Q: What heat of adsorption has been measured for W (polycrystal, zero coverage limit, for CO2, 298 K)?
A: 504 kJ/mol.

Q: What heat of adsorption has been measured for Mo (physisorption, for Xe)?
A: 33 kJ/mol.

Q: What heat of adsorption has been measured for Zr (polycrystal, low coverage, for CO, 298 K)?
A: 620 kJ/mol.

Q: What heat of adsorption has been measured for Co (polycrystal, zero coverage limit, for CO2, 298 K)?
A: 152 kJ/mol.

Q: What heat of adsorption has been measured for Co ((10-10) face, initial heat, vanishing coverage, dissociative, for H2)?
A: 80 kJ/mol.

Task: give the experimental result for MgO ((100) face, approximate average of several data, for CO).
Answer: heat of adsorption 15 kJ/mol

Task: give the experimental result for Cu ((311) face, initial heat, low coverage, for H2).
Answer: heat of adsorption 39 kJ/mol

Task: give the experimental result for Au (for C2H2).
Answer: heat of adsorption 88 kJ/mol

Q: What heat of adsorption has been measured for C (graphite, desorption energy, coverage below 0.1, for CH4, 90 to 140 K)?
A: 13 kJ/mol.

Q: What heat of adsorption has been measured for SiO2 (powder, silicalite-1 (MFI), for CO2, 300 K)?
A: 27 kJ/mol.

Q: What heat of adsorption has been measured for Cr (polycrystal, zero coverage limit, for CO, 298 K)?
A: 326 kJ/mol.

Q: What heat of adsorption has been measured for Cr (film, initial heat, dissociative, per N2, for N2, 298 K)?
A: 439 kJ/mol.

Q: What heat of adsorption has been measured for Ta (initial heat of chemisorption, for O2)?
A: 886 kJ/mol.

Task: give the experimental result for Al2O3 (powder, γ, zero coverage, approximate, pre-outgassed at 773 K, for CO, 303 K).
Answer: heat of adsorption 60 kJ/mol

Task: give the experimental result for Pt ((100) face, approximate value, for CO).
Answer: heat of adsorption 134 kJ/mol

Q: What heat of adsorption has been measured for Co (reduced Co, for H2)?
A: 105 kJ/mol.

Task: give the experimental result for W ((110) face, molecular chemisorption at low temperature, for N2).
Answer: heat of adsorption 25 kJ/mol